Q: What thermal conductivity has been measured for H2O (ice, recommended value)?
A: 2.2 W/(m K).

Task: give the experimental result for C (graphite, pyrolytic, along c, 600 K).
Answer: thermal conductivity 2.6 W/(m K)